In the laboratory, K2FeSi3O8 (at 589 nm, approximate mean index) shows a refractive index of 1.575. In the laboratory, BaTiO3 (perovskite, ferroelectric, in the basal plane) shows a refractive index of 2.412. According to lab measurements, BeAl2O4 (at 589 nm, chrysoberyl, second yellow gem, greatest principal value) has a refractive index of 1.755. In the laboratory, Ca0.835Mg0.67Al10.33O17 (β''-alumina, along c) shows a refractive index of 1.655. According to lab measurements, Be2SiO4 (at 589 nm, phenazite, in the basal plane) has a refractive index of 1.654. According to lab measurements, ZnS (P63mc, at 589 nm, wurtzite, in the basal plane) has a refractive index of 2.372. In the laboratory, Ca2Mg(PO4)2(H2O)2 (P-1, at 589 nm, collinsite, may contain some Fe, middle principal value) shows a refractive index of 1.642. According to lab measurements, BiVO4 (at 589 nm, pucherite, middle principal value) has a refractive index of 2.5. In the laboratory, NaAl3(PO4)2(OH)4(H2O)2 (at 589 nm, wardite, mean index) shows a refractive index of 1.595. According to lab measurements, SiO2 (amorphous, film, at 632.8 nm, CVD from TEOS at 700 C) has a refractive index of 1.46. According to lab measurements, Na0.85Ca0.15Al1.15Si2.85O8 (at 589 nm, oligoclase, least principal value) has a refractive index of 1.536. In the laboratory, Cu2Cl(OH)3 (Pnma, at 589 nm, atacamite, middle principal value) shows a refractive index of 1.861.